Experimental results

- Ba2Si3O8 (298 K): heat capacity (experimental) 53.68 cal/(mol K)
- B2O3 (crystalline, not glass, 298 K): heat capacity (experimental) 15.048 cal/(mol K)
- Lu: heat capacity (experimental) 6.46 cal/(mol K)
- Pb (mean over the temperature range, 293 to 373 K): heat capacity (experimental) 6.42 cal/(mol K)
- LiOH (298 K): heat capacity (experimental) 11.85 cal/(mol K)
- Nd2S3 (298 K): heat capacity (experimental) 29.281 cal/(mol K)
- Pt (average over range, 273 to 303 K): heat capacity (experimental) 6.3 cal/(mol K)
- Nb (Im-3m, A2, 298 K): heat capacity (experimental) 5.95 cal/(mol K)
- SiO2 (coesite, 298 K): heat capacity (experimental) 10.75 cal/(mol K)
- TaFe2 (298 K): heat capacity (experimental) 17.878 cal/(mol K)
- Yb2(SO4)3(H2O)8 (mean over the temperature range, 273 to 319 K): heat capacity (experimental) 139.2 cal/(mol K)
- ThC2 (293 K): heat capacity (experimental) 13.55 cal/(mol K)